Values from experiment

compound, source, density [g/cm³]
CaH2 (distorted PbCl2 type), experimental, 1.9
PrMn2O5 (Pbam), experimental, 5.9
"NiS (R3m, millerite, from specific gravity of mineral)", experimental, 5.5
VP (specific gravity), experimental, 5
"(CaSO4)2(H2O) (hexagonal-R, soluble-anhydrite type, artificial)", experimental, 2.7
"C (graphite, 293 K)", experimental, 2.256
"Al2SiO4F2 (topaz, natural, 20.37% F, 0.19% water)", experimental, 3.565
"AlN (P63mc, wurtzite, theoretical density)", experimental, 3.26